- Th (Fm-3m, fcc, for Th-Th, 298 K): bond length (measured) 3.597 Å
- Mg3Al2Si3O12 (Ia-3d, pyrope garnet, shorter of two Mg-O distances, for Mg-O, 298 K): bond length (measured) 2.197 Å
- V2O3 (for V-O): bond length (measured) 2 Å
- C60 (Pa-3, primitive cubic, orientationally ordered, 6/6 bond, between two hexagons, for C-C, 5 K): bond length (measured) 1.391 Å
- K2Cu(ZrF6)2(H2O)6 (bridging F, longer, for Zr-F): bond length (measured) 2.161 Å
- PtBr4 (shortest (terminal) of three M-X distances in the MX6 octahedron, for Pt-Br): bond length (measured) 2.456 Å
- CoSbS (Pbca, pararammelsbergite type, shortest of three, for Co-Sb, 298 K): bond length (measured) 2.521 Å
- BaAg (Pnma, FeB type, for Ag-Ag): bond length (measured) 3.09 Å